Measured properties

Q: What hole mass has been measured for InSb (F-43m, zincblende, heavy holes, 300 K)?
A: 0.4 m_e.

Task: give the experimental result for CuCl (heavy holes).
Answer: hole mass 2.4 m_e

Task: give the experimental result for SnS (Pnma, rhombic, longitudinal).
Answer: hole mass 1 m_e

Task: give the experimental result for GaSb (F-43m, zincblende, H along [110], heavy holes, 12 to 20 K).
Answer: hole mass 0.36 m_e

Task: give the experimental result for GaAs (p-type, 1e15 to 1e17 holes per cm3).
Answer: hole mass 0.38 m_e

Q: What hole mass has been measured for InSb (F-43m, zincblende, heavy hole, along [111], 20 K)?
A: 0.44 m_e.

Task: give the experimental result for InSb (F-43m, zincblende, split-off).
Answer: hole mass 0.1 m_e

Task: give the experimental result for GaSb (F-43m, zincblende, split-off).
Answer: hole mass 0.12 m_e

Task: give the experimental result for Si (Fd-3m, diamond, density-of-states, 4 K).
Answer: hole mass 0.59 m_e

Q: What hole mass has been measured for PbTe (band edge, L valley, T <= 8 K, transverse)?
A: 0.022 m_e.

Q: What hole mass has been measured for InP (lightly doped, 300 K)?
A: 0.69 m_e.

Q: What hole mass has been measured for Ga0.47In0.53As (light holes)?
A: 0.05 m_e.

Task: give the experimental result for CuBr (F-43m).
Answer: hole mass 1.4 m_e

Q: What hole mass has been measured for Cu9S5 (digenite, approximate)?
A: 2 m_e.

Task: give the experimental result for Pb0.97Na0.03Se (conductivity mass, heavily Na-doped p-type PbSe, nominal composition, 298 K).
Answer: hole mass 0.5 m_e

Task: give the experimental result for Cu2O (yellow exciton series valence band).
Answer: hole mass 0.7 m_e

Q: What hole mass has been measured for ZnO (298 K)?
A: 0.45 m_e.

Task: give the experimental result for InSb (cyclotron mass, p-type, along [100], 10 to 65 K).
Answer: hole mass 0.34 m_e

Q: What hole mass has been measured for Ge (heavy hole, along [110])?
A: 0.35 m_e.

Task: give the experimental result for Ge (light holes).
Answer: hole mass 0.044 m_e

Task: give the experimental result for InAs (heavy holes).
Answer: hole mass 0.33 m_e

Q: What hole mass has been measured for Ge (field along [100], light holes, 1 K)?
A: 0.044 m_e.

Task: give the experimental result for Ge (spherical band approximation, light holes).
Answer: hole mass 0.044 m_e

Task: give the experimental result for Si (diamond, light holes).
Answer: hole mass 0.16 m_e

Task: give the experimental result for InSb (F-43m, zincblende, density-of-states).
Answer: hole mass 0.43 m_e

Q: What hole mass has been measured for InAs (light holes)?
A: 0.03 m_e.

Q: What hole mass has been measured for Hg0.851Cd0.149Te (6.8e+15 carriers per cm³, n-type, heavy holes)?
A: 0.71 m_e.

Task: give the experimental result for InSb (zincblende, heavy hole, along [100], 20 K).
Answer: hole mass 0.32 m_e

Task: give the experimental result for In0.53Ga0.47As (F-43m, zinc blende, heavy holes, 300 K).
Answer: hole mass 0.5 m_e

Q: What hole mass has been measured for PbSe (Fm-3m, rock-salt, 300 K)?
A: 0.08 m_e.

Q: What hole mass has been measured for SnTe (distorted NaCl)?
A: 0.07 m_e.

Task: give the experimental result for GaSb (B along [100], classical mass from Luttinger parameters, heavy holes).
Answer: hole mass 0.29 m_e